Reported measurements

According to lab measurements, NaCaB5O9(H2O)5 (P21/c, probertite) has a density of 2.141 g/cm³. In the laboratory, NdSBr (P21/c, monoclinic) shows a density of 5.1 g/cm³. According to lab measurements, CaMnSb2 (Pnma, SrZnSb2 type, X-ray density) has a density of 5.43 g/cm³. In the laboratory, Ca3Al2Si3O12 (Ia-3d, grossular garnet, from specific gravity) shows a density of 3.59 g/cm³. In the laboratory, Sm2(Zr0.6Ce0.4)2O7 (ceramic, defect fluorite, theoretical density from XRD cell) shows a density of 6.6434 g/cm³. In the laboratory, O2 (solid) shows a density of 1.4 g/cm³. According to lab measurements, Sn (I41/amd, white tin) has a density of 7.27 g/cm³. In the laboratory, Pu (Fm-3m, δ, fcc, high-temperature phase, actual measurement temperature unclear) shows a density of 15.92 g/cm³. In the laboratory, Fe0.953O (wüstite) shows a density of 5.745 g/cm³. According to lab measurements, (NH4)3H(SO4)2 (letovicite, triclinic, measured specific gravity) has a density of 1.83 g/cm³. According to lab measurements, ZrC (298 K) has a density of 6.8 g/cm³. In the laboratory, BN (300 K) shows a density of 2.25 g/cm³. According to lab measurements, Ca3Al2Si3O12 (grossular) has a density of 3.59 g/cm³. According to lab measurements, AgCl (chlorargyrite) has a density of 5.571 g/cm³. In the laboratory, TiB2 (hexagonal) shows a density of 4.51 g/cm³. According to lab measurements, TiB2 (fiber) has a density of 4.48 g/cm³. According to lab measurements, HfN (cubic, theoretical density from lattice) has a density of 13.84 g/cm³. In the laboratory, ThB6 (cubic) shows a density of 6.99 g/cm³. In the laboratory, Sb (α) shows a density of 6.68 g/cm³. According to lab measurements, TiC (X-ray (theoretical) density) has a density of 4.94 g/cm³. According to lab measurements, Mn2Ga2S5 (trigonal) has a density of 3.73 g/cm³. In the laboratory, TlSeCN (293 K) shows a density of 5.64 g/cm³. In the laboratory, LiCN (Pnma, orthorhombic) shows a density of 1.0755 g/cm³. According to lab measurements, La3.6Ba2.4Cu1.8O9.6 (P4/mbm, powder) has a density of 6.67 g/cm³.